Measured properties

Experiment gives Cs2Si2Te6 (monoclinic) a monoclinic angle β of 100.35 °.
Experiment gives CsSnCl3 (monoclinic) a monoclinic angle β of 93.2 °.
Experiment gives MgAsO3(OH)(H2O)7 (rösslerite, monoclinic) a monoclinic angle β of 95.7 °.
Experiments find that CaCO3(H2O)6 (ikaite) has a monoclinic angle β of 110.2 °.